Values from experiment

Measurements on Lu2O3 (film, with Si, Lu2O3's edge is higher) yield a size of the conduction band offset of 2.1 eV.
By experiment, one obtains for Ge (n-Ge/p-GaAs heterojunction, with GaAs, GaAs's edge is higher, 77 K) a size of the conduction band offset of 0.17 eV.